formula, source, density [g/cm³]
"PbMoO4 (I41/a, scheelite)", experimental, 6.92
"Cu2FeSnS4 (I-42m, stannite, calculated from X-ray cell)", experimental, 4.49
"Na4Mn4Ti5O18 (orthorhombic, X-ray density)", experimental, 3.91
"MnSiO3 (rhodonite, natural gem crystals, specific gravity)", experimental, 3.57
"Na2Ca2Al6Si9O30(H2O)8 (Fdd2, mesolite)", experimental, 2.26
"GaAs (cubic, 298 K)", experimental, 5.3169
"Ba2Cu2Fe12O22 (R-3m, Y-type hexaferrite)", experimental, 5.45
"NdRu2Al10 (Cmcm, YbFe2Al10 type, 298 K)", experimental, 4.782
Sr (293 K), experimental, 2.6
Rb2CrCl4, experimental, 2.91
"Th2GeSe5 (tetragonal, calculated from lattice parameters)", experimental, 8.077
"Mn2SiO4 (Pnma, olivine, 298 K)", experimental, 4.1545